Laboratory data

As measured, KCl (at 108000 nm) is found to have a reflectance of 19.3 %. FeCr2O4 (chromite, white light, natural mineral, mean value) was studied experimentally, and its reflectance equals 12.1 %. As measured, SnS2 (berndtite, natural mineral, in air) is found to have a reflectance of 25 %. As measured, Ir (at 413 nm) is found to have a reflectance of 64 %. As measured, Ag (at 10600 nm, mainly polished surfaces, 298 K) is found to have a reflectance of 99 %. As measured, Te (at 586 nm, natural mineral, mean over grains and orientations) is found to have a reflectance of 62.7 %. As measured, MoS2 (at 550 nm, molybdenite, in the basal plane) is found to have a reflectance of 41.7 %. Cu (at 260 nm) was studied experimentally, and its reflectance equals 35.5 %. Ag (film, at 500 nm, evaporated film) was studied experimentally, and its reflectance equals 97.7 %. As measured, Ag3SbS3 (pyrargyrite, green light) is found to have a reflectance of 32.5 %. As measured, Mo (at 1500 nm, polished, converted from hemispherical illumination, 5° viewing, 298 K) is found to have a reflectance of 77.5 %. NiAs2 (pararammelsbergite, white light, natural mineral, mean value) was studied experimentally, and its reflectance equals 61 %. Cu (white light (3050 K source), relative to pyrite 54.5%, 298 K) was studied experimentally, and its reflectance equals 81.2 %. As measured, Cu (film, at 5000 nm, evaporated) is found to have a reflectance of 98.7 %. As measured, Cu2O (at 540 nm, cuprite) is found to have a reflectance of 26 %. Cr (at 4000 nm, 298 K) was studied experimentally, and its reflectance equals 88 %. As measured, Ag (at 450 nm, polished native silver, in air) is found to have a reflectance of 83 %. Al (at 385 nm) was studied experimentally, and its reflectance equals 92.5 %. Ni (at 589 nm, largest of several measurements, 300 K) was studied experimentally, and its reflectance equals 65.5 %. As measured, Ag (at 10000 nm) is found to have a reflectance of 99 %. C (P63/mmc, at 700 nm, graphite, maximum) was studied experimentally, and its reflectance equals 25 %. As measured, Pd (at 550 nm, specular) is found to have a reflectance of 60 %. CsAl(SO4)2(H2O)12 (at 22000 nm, alum) was studied experimentally, and its reflectance equals 6.5 %. As measured, LaSb (film, at 10100 nm, vacuum deposited on glass at 773 K, 298 K) is found to have a reflectance of 76.6 %. As measured, VS4 (C2/c, at 700 nm, patronite, R1, minimum of anisotropic section) is found to have a reflectance of 19.5 %. Pd3Pb2 (at 580 nm, plumbopalladinite, R1, natural mineral) was studied experimentally, and its reflectance equals 53.9 %. As measured, NiAs (P63/mmc, niccolite, visible light, along c) is found to have a reflectance of 48 %. Ag8SbTe2S3 (at 580 nm, benleonardite, R1, polished section, As-bearing natural sample) was studied experimentally, and its reflectance equals 32.9 %. As measured, Au (film, at 650 nm, fresh vacuum-evaporated surface) is found to have a reflectance of 95.5 %. Au (film, at 2000 nm) was studied experimentally, and its reflectance equals 98.2 %. As measured, FeIn2S4 (at 477 nm, indite) is found to have a reflectance of 29.3 %. Rh (at 700 nm) was studied experimentally, and its reflectance equals 79 %.